Ca (heat of sublimation, 0 K) was studied experimentally, and its cohesive energy equals 42 kcal/mol.
Ni (α) was studied experimentally, and its cohesive energy equals 101 kcal/mol.
Cu (Fm-3m, fcc, heat of sublimation) was studied experimentally, and its cohesive energy equals 81.1 kcal/mol.
Pt (heat of formation of gaseous atoms) was studied experimentally, and its cohesive energy equals 135 kcal/mol.
Re (P63/mmc, hcp, enthalpy of atomization, 298 K) was studied experimentally, and its cohesive energy equals 187 kcal/mol.
As measured, Re (0 K) is found to have a cohesive energy of 187 kcal/mol.
As measured, Zn (enthalpy of atomization at 300 K, 300 K) is found to have a cohesive energy of 31 kcal/mol.
As measured, La (heat of sublimation at 298 K, 298 K) is found to have a cohesive energy of 103.08 kcal/mol.
BaF2 was studied experimentally, and its cohesive energy equals 367.4 kcal/mol.
As measured, P is found to have a cohesive energy of 75 kcal/mol.
K (sublimation enthalpy at 298 K, 298 K) was studied experimentally, and its cohesive energy equals 21.45 kcal/mol.
Co (enthalpy of atomisation at 298 K, not 0 K, 298.15 K) was studied experimentally, and its cohesive energy equals 101.6 kcal/mol.
Fe (298 K) was studied experimentally, and its cohesive energy equals 100 kcal/mol.
As measured, CsI (Pm-3m, CsCl type) is found to have a cohesive energy of 124.7 kcal/mol.
As measured, Ag (heat of vaporisation at 0 K, derived from vapour pressures, 0 K) is found to have a cohesive energy of 67.87 kcal/mol.
As measured, FeCl2 (298 K) is found to have a cohesive energy of 234 kcal/mol.
As measured, Pd (sublimation enthalpy at 298 K, 298 K) is found to have a cohesive energy of 90.1 kcal/mol.
As measured, Zn (heat of sublimation, 0 K) is found to have a cohesive energy of 31.2 kcal/mol.
Ni (sublimation enthalpy, recommended value, 298 K) was studied experimentally, and its cohesive energy equals 101.26 kcal/mol.
CsCl was studied experimentally, and its cohesive energy equals 151.3 kcal/mol.
Cd (sublimation energy, 0 K) was studied experimentally, and its cohesive energy equals 26.8 kcal/mol.
As measured, Si is found to have a cohesive energy of 107.6 kcal/mol.
As measured, Nb (heat of vaporization of the metal, from vapour pressure data and free energy functions) is found to have a cohesive energy of 172.1 kcal/mol.
As measured, RbCl (Fm-3m, rock-salt) is found to have a cohesive energy of 151.6 kcal/mol.